Laboratory data

SiC (15R, along c, 300 K) by measurement -> electronic permittivity 6.7
CdS (P63mc, wurtzite, in the basal plane) by measurement -> electronic permittivity 5.3
LiCl (Fm-3m, rock salt) by measurement -> electronic permittivity 2.8
GaSb (cubic, 298 K) by measurement -> electronic permittivity 14